Laboratory data

## Pb3B(PO4)3 (orthorhombic)
Lab-measured results
unit cell: a = 6.95 Å, b = 14.2 Å, c = 21.12 Å

## Sr4GaN3O (orthorhombic, 150 K)
Lab-measured results
unit cell: a = 7.4 Å, b = 24.34 Å, c = 7.4 Å

## NiS2 (Pa-3, pyrite)
Lab-measured results
unit cell: a = 5.68 Å

## Ca3FeRhO6 (R-3c, K4CdCl6 type)
Lab-measured results
unit cell: a = 9.19 Å, c = 10.78 Å